Experimental results

| compound | shear modulus [GPa], experimental |
|---|---|
| Ti (polycrystal, 298 K) | 39 |
| V (averaged experimental value referred to 0 K, 0 K) | 52 |
| V | 46 |
| Al2O3 (R-3c, corundum, Voigt-Reuss-Hill average, 298 K) | 162 |
| Na0.62WO3 (cubic, Hill average of single-crystal elastic constants, 508 K) | 122 |
| Ca3Al2Si3O12 (garnet) | 104 |
| Al2O3 (isotropic average from single-crystal moduli, 800 K) | 152 |
| MgO (Fm-3m, rock salt, Hill average of single-crystal constants, 293 K) | 131 |
| ZnO | 45 |
| Ge (close to (C11-C12)/2, not a polycrystal average, 300 K) | 41 |
| Si (Fd-3m, diamond cubic, square root of c44(c11-c12)/2 from single-crystal constants, 300 K) | 64 |
| Ta (polycrystal, technically pure, vacuum-arc melted, 1970 K) | 61 |
| Dy | 25 |
| MgCO3 (magnesite, isotropic average, 298 K) | 68 |
| Cd (minimum over crystal directions) | 18 |
| Ag (polycrystal, hard-drawn wire, torsion) | 28 |
| Cu (293 K) | 43 |
| CaMg(CO3)2 (R-3, dolomite) | 49 |
| Zn | 37 |
| SiC (ceramic, pressureless sintered, density 3163 kg/m3) | 183 |
| Al (zero-point value, 0 K) | 30 |
| Lu (hcp) | 27 |
| Si (Fd-3m, diamond, along [110]) | 62 |
| MgSiO3 (perovskite) | 184 |
| NaCl0.215Br0.785 (Fm-3m, rock salt, Hill average from single-crystal elastic constants, 300 K) | 12 |
| ZnO (zincite, isotropic average, constant electric field, 298 K) | 46 |
| Mg2.21Fe0.57Ca0.30Al1.80Cr0.12Si3O12 (garnet, 298 K) | 93 |
| CaSO4(H2O)2 (gypsum, isotropic polycrystalline average) | 16 |
| Mg2SiO4 (polycrystal, wadsleyite (β), anhydrous, 300 K) | 111 |
| Ti (P63/mmc, polycrystal, α, hcp, texture-free, 298 K) | 42 |
| Si (orthotropic components Gyz and Gzx, z normal to wafer) | 80 |
| ZnTe (polycrystal, 298 K) | 23 |